Measured properties

CdGa2S4 (I-4, defect chalcopyrite, 298 K) by measurement -> unit cell a = 5.58 Å, c = 10.08 Å
PrFe4Sb12 (Im-3, skutterudite) by measurement -> unit cell a = 9.13 Å
CaMg(SiO3)2 (diopside) by measurement -> unit cell a = 9.75 Å, b = 8.92 Å, c = 5.25 Å
ScSb (Fm-3m, rock salt) by measurement -> unit cell a = 5.85 Å